Band gap
- iron diarsenide: 0.2 eV
- silver orthothioarsenite (Ag3AsS3): 2.0 eV